Reported measurements

## InP (cubic)
Experimental results
thermal conductivity: 70 W/(m K)

## PbS (Fm-3m, galena, 300 K)
Experimental results
thermal conductivity: 2.5 W/(m K)

## Al2O3 (ceramic, thermal diffusivity reference material, density 3920 kg/m3, 300 K)
Experimental results
thermal conductivity: 31.3 W/(m K)

## TaC (Fm-3m, ceramic, NaCl type, 293 K)
Experimental results
thermal conductivity: 22.19 W/(m K)

## CaSO4(H2O)2 (gypsum, along principal axis I in (010))
Experimental results
thermal conductivity: 2.5 W/(m K)

## C (Fd-3m, diamond)
Experimental results
thermal conductivity: 2092 W/(m K)

## MoSi2 (ceramic, about 93% dense, 1000 K)
Experimental results
thermal conductivity: 21 W/(m K)

## BN (ceramic, isotropic BN, 300 K)
Experimental results
thermal conductivity: 5 W/(m K)

## AlN (P63mc, wurtzite, 500 K)
Experimental results
thermal conductivity: 150 W/(m K)

## In (293 K)
Experimental results
thermal conductivity: 81.7 W/(m K)

## CeO2 (Fm-3m, fluorite)
Experimental results
thermal conductivity: 12 W/(m K)

## Hg (solid, 100 K)
Experimental results
thermal conductivity: 32 W/(m K)

## MgAl2O4 (spinel, single crystal or low-porosity sintered, 1273 K)
Experimental results
thermal conductivity: 5.86 W/(m K)

## Ti (typical value, 298 K)
Experimental results
thermal conductivity: 21.9 W/(m K)

## Al (at 0 or 20 °C)
Experimental results
thermal conductivity: 226 W/(m K)

## PbS (natural, n(300 K) = 1.48e17 cm-3, 300 K)
Experimental results
thermal conductivity: 2.6 W/(m K)

## Sn (100 K)
Experimental results
thermal conductivity: 85.2 W/(m K)

## KTiOAsO4
Experimental results
thermal conductivity: 1.8 W/(m K)

## Al2O3 (ceramic, 298 K)
Experimental results
thermal conductivity: 32 W/(m K)

## SiC (4H, 300 K)
Experimental results
thermal conductivity: 350 W/(m K)

## Hg (solid, 229 K)
Experimental results
thermal conductivity: 27.8 W/(m K)

## Bi0.5Sb1.5Te3 (p-type ingot, total, 473 K)
Experimental results
thermal conductivity: 1.9 W/(m K)

## C (graphite, pyrolytic graphite, approximate value, along c, 298 K)
Experimental results
thermal conductivity: 6 W/(m K)

## LiNO3
Experimental results
thermal conductivity: 1.35 W/(m K)

## (GeTe)0.95(Bi2Te3)0.05 (p-type, 873 K)
Experimental results
thermal conductivity: 2 W/(m K)

## Te (in the basal plane, 373.2 K)
Experimental results
thermal conductivity: 1.7 W/(m K)

## LiH (98% pure, in hydrogen, 473 K)
Experimental results
thermal conductivity: 7.4 W/(m K)

## BeO (1773 K)
Experimental results
thermal conductivity: 18 W/(m K)

## MoS2 (monolayer, 450 K)
Experimental results
thermal conductivity: 7.45 W/(m K)

## K (298 K)
Experimental results
thermal conductivity: 99.86 W/(m K)

## Cu0.53Ni0.47 (300 K)
Experimental results
thermal conductivity: 21 W/(m K)

## LaB6 (ceramic, total, hot-pressed sample, 298 K)
Experimental results
thermal conductivity: 47.7 W/(m K)